Measurements on SiC (4H, along a) yield an electron mobility of 720 cm²/(V s).

By experiment, one obtains for AlP (F-43m, zincblende, 300 K) an electron mobility of 80 cm²/(V s).

Measurements on GaN (film, 4.5e+18 carriers per cm³, n-type, Si-doped, grown by MBE, 298 K) yield an electron mobility of 150 cm²/(V s).

Measurements on InSb (highest observed, high purity material, 77 K) yield an electron mobility of 1000000 cm²/(V s).

By experiment, one obtains for ZnO (film, as-grown RF-sputtered film, resistivity 3.54e-2 ohm cm, Hall) an electron mobility of 2.1 cm²/(V s).

By experiment, one obtains for GaAs (doping 1e16 cm-3, drift, 300 K) an electron mobility of 7000 cm²/(V s).

Measurements on Al0.5Ga0.5As0.04Sb0.96 (film, 2e+16 carriers per cm³, Te-doped n-type, highest obtained, uncorrected for multiband conduction, Hall, 77 K) yield an electron mobility of 4150 cm²/(V s).

By experiment, one obtains for GaN (film, 1e+19 carriers per cm³, n-type) an electron mobility of 200 cm²/(V s).

By experiment, one obtains for AlSb (peak value, 77 K) an electron mobility of 700 cm²/(V s).

By experiment, one obtains for SiC (R3m, 15R, 300 K) an electron mobility of 500 cm²/(V s).

By experiment, one obtains for Ba7.77Al15.16Si31.07 (clathrate, n-type, degenerate, Hall, 298 K) an electron mobility of 7.4 cm²/(V s).

By experiment, one obtains for GaN (film, 9e+17 carriers per cm³, wurtzite, n-type, Si-doped, MEE-grown on sapphire without buffer, V/III about 0.5, in the basal plane, Hall, 298 K) an electron mobility of 138 cm²/(V s).